Laboratory data

Experiments find that As2Se3 (amorphous, glass) has a linear thermal expansion coefficient of 21 10⁻⁶/K.